Reported measurements

## Ba(Dy0.5Pa0.5)O3 (Fm-3m, (NH4)3FeF6 type ordered perovskite)
Measured results
unit cell: a = 8.74 Å

## GdCu2In (Fm-3m, MnCu2Al type)
Measured results
unit cell: a = 6.641 Å

## DyBr3 (R-3, trigonal)
Measured results
unit cell: a = 7.108 Å, c = 19.15 Å

## ZrC0.98 (Fm-3m, powder, rock-salt, commercial powder, 0.5 wt% O)
Measured results
unit cell: a = 4.699 Å

## Ca(BH4)2 (powder, Pbca, 300 K)
Measured results
unit cell: a = 13.058 Å, b = 8.388 Å, c = 7.511 Å

## Si2Te3 (hexagonal superstructure cell)
Measured results
unit cell: c = 13.464 Å

## Nb0.6Zr0.4 (β, arc-melted, quenched from above 1600 C)
Measured results
unit cell: a = 3.419 Å

## Fe2CdO4 (cF56)
Measured results
unit cell: a = 8.69 Å